## NaFe3S5(H2O)2 (coyoteite, calculated from X-ray cell)
Lab-measured results
density: 2.88 g/cm³

## MnSi (288 K)
Lab-measured results
density: 5.9 g/cm³